Reported measurements

- Zn (373 K): thermal conductivity (experimental) 113 W/(m K)
- Cu (fcc, 273 to 373 K): thermal conductivity (experimental) 399 W/(m K)
- C (diamond, type II, insulating, 300 K): thermal conductivity (experimental) 2300 W/(m K)
- Zr1.04N (ceramic, 11% porosity, 1200 K): thermal conductivity (experimental) 20.5 W/(m K)